SrHgSnS₄ is a semiconductor. Its gap is 2.72 eV. Mn₃Sn is a metal (E_g = 0 eV).